Reported measurements

Experiment gives TiO2 (film, Ti 2p, C 1s at 284.8 eV, fibrous layer on Ti, for Ti) a core-level binding energy of 458.5 eV.
Experiments find that Bi2WO6 (powder, orthorhombic Aurivillius, 1s, lattice oxygen, C-doped sample calcined at 500 C, for O) has a core-level binding energy of 529.69 eV.
Experiments find that MoSe2 (film, 3d, unresolved spin-orbit average, sputtered at room temperature, for Se) has a core-level binding energy of 55.2 eV.
Experiments find that KF (3s, for K) has a core-level binding energy of 33.6 eV.
Experiment gives ZnO (2p3/2, bulk, for Zn) a core-level binding energy of 1022 eV.
Experiments find that FeS2 (Pa-3, pyrite, 2p3/2, for Fe) has a core-level binding energy of 707.2 eV.
Experiments find that Fe3O4 (powder, O 1s, lattice oxygen, hydrothermally formed, surface rich in Fe2+, for O) has a core-level binding energy of 529.9 eV.
Experiment gives C3N4 (powder, graphitic, 1s, sp2 carbon in N-C=N, for C) a core-level binding energy of 288.3 eV.